Measured properties

[measured] Pb (approximate, 293 K): heat capacity = 26.9 J/(mol K)
[measured] Ce (298 K): heat capacity = 27.9 J/(mol K)
[measured] P (300 K): heat capacity = 23.8 J/(mol K)
[measured] AuCl (I41/amd, 298 K): heat capacity = 48.7 J/(mol K)
[measured] Zr (293 K): heat capacity = 24.5 J/(mol K)
[measured] Al2O3 (R-3c, ceramic, corundum, sintered, 293 K): heat capacity = 76.5 J/(mol K)
[measured] Tc (298 K): heat capacity = 23.8 J/(mol K)
[measured] Nd0.052Gd0.948Ca4O(BO3)3 (330 K): heat capacity = 338 J/(mol K)
[measured] In2Se3 (α_H (hexagonal), extrapolated from data up to 285 K, 298.15 K): heat capacity = 121.1 J/(mol K)
[measured] Na2SO4(H2O)10 (Glauber's salt, solid): heat capacity = 566 J/(mol K)
[measured] CaCO3 (calcite, 298.15 K): heat capacity = 83.74 J/(mol K)
[measured] Li2CO3 (298 K): heat capacity = 97.4 J/(mol K)
[measured] TlF: heat capacity = 53.4 J/(mol K)
[measured] MgAl2O4 (Fd-3m, spinel, 288 to 319 K): heat capacity = 116 J/(mol K)
[measured] Tb (P63/mmc, hcp, 298 K): heat capacity = 28.9 J/(mol K)
[measured] Cr (mean over 0-100 C, 273 to 373 K): heat capacity = 23.5 J/(mol K)
[measured] KCl (298 K): heat capacity = 51.71 J/(mol K)
[measured] ScBr3 (298.15 K): heat capacity = 95.3 J/(mol K)
[measured] MnCl2: heat capacity = 75.03 J/(mol K)
[measured] ZnS (sphalerite, 273 K): heat capacity = 43.8 J/(mol K)
[measured] KI (298 K): heat capacity = 52.78 J/(mol K)
[measured] FeSi (298 K): heat capacity = 48.5 J/(mol K)
[measured] Li2TiO3 (298 K): heat capacity = 111 J/(mol K)
[measured] Li2O (300 K): heat capacity = 50.37 J/(mol K)
[measured] PbBr2 (298 K): heat capacity = 79.088 J/(mol K)
[measured] S (monoclinic (β), 298.15 K): heat capacity = 23.225 J/(mol K)
[measured] Ni (Fm-3m, fcc): heat capacity = 27.5 J/(mol K)
[measured] NaPO3 (298 K): heat capacity = 92 J/(mol K)
[measured] Mg (mean over 0-100 C, 273 to 373 K): heat capacity = 25.1 J/(mol K)
[measured] Ca2Si3O8(H2O)2.5 (gyrolite, 298 K): heat capacity = 325.9 J/(mol K)
[measured] KClO4: heat capacity = 110.3 J/(mol K)
[measured] SbCl3 (298 K): heat capacity = 107.9 J/(mol K)